According to lab measurements, Ag3SbS3 (pyrargyrite) has an elastic constant C12 of 26.3 GPa.

In the laboratory, ZrC (cubic, 298 K) shows an elastic constant C12 of 98.7 GPa.

In the laboratory, NaCl (adiabatic, 300 K) shows an elastic constant C12 of 12.8 GPa.

In the laboratory, Pb (296 K) shows an elastic constant C12 of 42.31 GPa.